Laboratory data

Researchers measured Nb0.25Zr0.75 (polycrystal, arc-melted, annealed at 1000 C, calorimetric) and found that its Debye temperature is 183 K. Researchers measured GaP (F-43m, zincblende, 0 K) and found that its Debye temperature is 460 K. Researchers measured Ti0.50Nb0.50H1.94 (powder, dihydride, calorimetric) and found that its Debye temperature is 288 K. When NaCl (for T near half the Debye temperature, calorimetric) is measured, the Debye temperature is 280 K.